Laboratory data

Mg2Si (HV0.3 load) | measured | Vickers hardness 460 kgf/mm²
Bi2S3 (bismuthinite, natural mineral, 100 g load) | measured | Vickers hardness 107 kgf/mm²
Cr2N (hexagonal) | measured | Vickers hardness 2250 kgf/mm²
Nb2Be17 (2.5 kg load, 298 K) | measured | Vickers hardness 1000 kgf/mm²